## CoAl2O4 (Fd-3m, spinel)
Measured results
unit cell: a = 8.1 Å

## ThNiAsN (P4/nmm)
Measured results
unit cell: a = 4.08 Å, c = 7.99 Å

## Ca2AlFeO5
Measured results
unit cell: a = 5.34 Å, b = 14.51 Å, c = 5.56 Å

## Ho2O2SO4 (powder, orthorhombic)
Measured results
unit cell: c = 12.73 Å